Measured properties

composition, source, linear thermal expansion coefficient [10⁻⁶/K]
Nb2O5 (298 to 673 K), experimental, 0.6
NbC (293 to 2273 K), experimental, 7.6
"CrO2 (tetragonal, in the basal plane, 298 K)", experimental, 19
"BeO (ceramic, 99.5% BeO)", experimental, 7
"KCl (from volume expansion, one third of beta)", experimental, 38
"U (orthorhombic, along a, 298 K)", experimental, 23
"Si3N4 (ceramic, sintered, density 3.1 g/cm3, 300 to 1260 K)", experimental, 3.2
Ta (150 K), experimental, 5.5
W (140 K), experimental, 3.4
"W (bcc, 273 to 373 K)", experimental, 4.3
"Ti (polycrystal, commercially pure, 293 to 373 K)", experimental, 7.6
"Al2TiO5 (orthorhombic, along a)", experimental, 9.5
"Al6Si2O13 (ceramic, mullite, mean coefficient, 293 to 1273 K)", experimental, 5.5
"ThO2 (ceramic, 1120 to 1680 K)", experimental, 11
"U (Cmcm, α, quenched, 298 K)", experimental, 12
"Cu (Fm-3m, fcc)", experimental, 17